| Compound | $E_g$ (eV) |
|---|---|
| K₃Sb (α) | 1.1 |
| cadmium monoantimonide | 0.45 |